Experimental results

In the laboratory, SiO2 (amorphous) shows a Young's modulus of 80.9 GPa. According to lab measurements, Fe (whisker, along its axis, 298 K) has a Young's modulus of 196 GPa. In the laboratory, Zr (473 K) shows a Young's modulus of 86 GPa. According to lab measurements, Mo (bcc, 773 K) has a Young's modulus of 283 GPa. In the laboratory, Al2O3 (ceramic, α, sintered, near theoretical density) shows a Young's modulus of 372 GPa. According to lab measurements, Pt (cubic, 298 K) has a Young's modulus of 176.23 GPa. According to lab measurements, SiC (ceramic, pressureless sintered, 3.14 g/cm3) has a Young's modulus of 420 GPa. In the laboratory, SiC (dynamic, at 120 kHz, 1322 K) shows a Young's modulus of 414 GPa. In the laboratory, Al2O3 (ceramic, hot pressed, essentially pure, typical tool material) shows a Young's modulus of 390 GPa. In the laboratory, C (graphite, whisker, along its axis) shows a Young's modulus of 675.7 GPa. According to lab measurements, K (Im-3m, bcc) has a Young's modulus of 3.6 GPa. According to lab measurements, W (polycrystal, rough value) has a Young's modulus of 400 GPa. In the laboratory, Al2O3 (whisker, along its axis, along <1120>, 298 K) shows a Young's modulus of 420 GPa. According to lab measurements, Cr (Im-3m, polycrystal, bcc, recrystallized, swaged, arc cast electrolytic chromium, 1073 K) has a Young's modulus of 255 GPa. According to lab measurements, Au (99.99% purity, 293 K) has a Young's modulus of 79 GPa. According to lab measurements, H2O (ice) has a Young's modulus of 10 GPa. According to lab measurements, SiC (ceramic, α, slip cast sintered, secant modulus, not corrected for porosity, 1273 K) has a Young's modulus of 462 GPa. In the laboratory, Si (heavily boron-doped, above 7e19 cm-3, approximate, along [110]) shows a Young's modulus of 108 GPa. According to lab measurements, Si (film, polycrystalline LPCVD film, as deposited at 620 C) has a Young's modulus of 159 GPa. According to lab measurements, Fe (modulus in tension) has a Young's modulus of 208.2 GPa. In the laboratory, AlN (hexagonal) shows a Young's modulus of 310 GPa. In the laboratory, Mg0.06Hf0.06Al0.88N (film, 298 K) shows a Young's modulus of 305 GPa. According to lab measurements, SiO2 (amorphous, substrate) has a Young's modulus of 73 GPa. According to lab measurements, PbZr0.52Ti0.48O3 (film, mixed (001) and (110) texture, about 700 nm film on Pt/Ti/SiO2/Si) has a Young's modulus of 153.9 GPa. According to lab measurements, Pd (low reliability, 293 K) has a Young's modulus of 121 GPa. In the laboratory, CdSe shows a Young's modulus of 42 GPa. According to lab measurements, Al2O3 (ceramic, 99.5% purity, under 1% porosity) has a Young's modulus of 360 GPa. In the laboratory, Be (typical value) shows a Young's modulus of 295 GPa. According to lab measurements, Bi6Cu2Se3.6Cl0.4O6 (polycrystal) has a Young's modulus of 50.2 GPa. According to lab measurements, Ni has a Young's modulus of 209 GPa. In the laboratory, Al (polycrystal) shows a Young's modulus of 68.948 GPa. According to lab measurements, PbTe (polycrystal, cubic, polycrystal average from single-crystal data, 293 K) has a Young's modulus of 56 GPa.